As measured, CdS (film, cubic, undoped, n-type, electron-beam evaporated) is found to have a band gap of 2.43 eV. As measured, C (Fd-3m, diamond, indirect) is found to have a band gap of 5.52 eV. As2S3 was studied experimentally, and its band gap equals 2.4 eV. K4Nb6O17 (layered) was studied experimentally, and its band gap equals 3.5 eV. As measured, Tl4SnS4 (monoclinic) is found to have a band gap of 2.0 eV. CsBr was studied experimentally, and its band gap equals 6.9 eV. SrTiO3 was studied experimentally, and its band gap equals 3.4 eV. As measured, TmTe (Fm-3m, absorption) is found to have a band gap of 0.22 eV. InAs (cubic, direct, 300 K) was studied experimentally, and its band gap equals 0.36 eV. CuAlS2 (chalcopyrite) was studied experimentally, and its band gap equals 3.5 eV. PbTe (Fm-3m, NaCl type, indirect, extrapolated to 0 K, provisional evaluation, infrared absorption edge, 0 K) was studied experimentally, and its band gap equals 0.18 eV. ZnSe (F-43m, zincblende, low temperature, from optical absorption edge) was studied experimentally, and its band gap equals 2.83 eV. As measured, SiC (P63mc, 4H, indirect, excitonic gap (exciton binding energy not added), optical absorption, 4.2 K) is found to have a band gap of 3.27 eV. As measured, Cs2ZnSn3S8 (α, monoclinic) is found to have a band gap of 2.82 eV. ZnS (hexagonal, 293 K) was studied experimentally, and its band gap equals 3.91 eV. Ru2Ge3 (P-4c2, tetragonal (high-temperature), high-temperature phase, from resistivity, resistivity vs temperature) was studied experimentally, and its band gap equals 0.34 eV.